- GaAs (dopant concentration 1e18 cm-3, drift, 300 K): hole mobility (measured) 160 cm²/(V s)